formula	bond length (experimental) [Å]
Sm2Si2O7 (P41, tetragonal, P41, average over 7-coordinate Sm1 site, for Sm-O)	2.4
BaPt(CN)4(H2O)4 (C2/c, intra-chain Pt-Pt stacking distance, for Pt-Pt)	3.3
CuNCS (β, for C-S)	1.7
RhBr3 (for Rh-Br)	2.4
MnBi (P63/mmc, NiAs type, for Mn-Bi)	2.9
Tc (P63/mmc, hcp, A3, for Tc-Tc, 293 K)	2.7
(NH4)2Ce(NO3)6 (to O(1') of one bidentate nitrate, for Ce-O)	2.5
In5S4 (shorter of two In-In distances, for In-In)	2.8
Hg2I2 (low accuracy, for Hg-Hg)	2.7
SbI3 (trigonal, three short bonds, for Sb-I)	2.9
Sc (to 6 neighbours in same close-packed layer, for Sc-Sc, 298 K)	3.3
Cu0.85V2O5 (Cm, ε, monoclinic, shortest bond at V4 site, for V-O)	1.6
HgI2 (fourfold-coordinated form, for Hg-I)	2.8
Li5Sn2 (R-3m, shortest, for Li-Li)	2.8
KFe3AlSi3O10(OH)2 (annite, mean of six, M1 site, for Fe-O)	2.1
ZnI2 (tetrahedral metal coordination, for Zn-I)	2.6